Measured properties

[lab-measured] PbNb4O11 (at 1064.2 nm, point group mm2, middle principal value): refractive index = 2.301